According to lab measurements, Al2O3 (at 694.3 nm, ruby, Cr-doped, 1.58e19 cm-3, in the basal plane) has a refractive index of 1.8. In the laboratory, Na2B4O7(H2O)10 (C2/c, at 589 nm, borax, greatest principal value) shows a refractive index of 1.5.